Reported measurements

## BaBrF (tetragonal)
Measured results
density: 5 g/cm³

## Rb4Pb(PSe4)2 (orthorhombic)
Measured results
density: 4.4 g/cm³